Experimental results

- MoSi2: linear thermal expansion coefficient (lab-measured) 8.6 10⁻⁶/K
- SiC (mean over a wide range up to 2204 C, approximate): linear thermal expansion coefficient (lab-measured) 5.4 10⁻⁶/K